Experimental results

When CaF2 (Fm-3m, fluorite) is measured, the Vickers hardness is 180 kgf/mm².

Researchers measured W2C (CVD coating material, average of literature values) and found that its Vickers hardness is 1900 kgf/mm².